{"formula": "FeWO4 (ferberite)", "source": "lab-measured", "unit cell": "b = 5.69 Å, c = 4.93 Å"}
{"formula": "La17Si9Al4N33 (cubic)", "source": "lab-measured", "unit cell": "a = 15.43 Å"}
{"formula": "LaCdIn (P63/mmc, CaIn2 type)", "source": "lab-measured", "unit cell": "a = 4.94 Å, c = 7.65 Å"}
{"formula": "CaF2 (Fm-3m, fluorite)", "source": "lab-measured", "unit cell": "a = 5.46 Å"}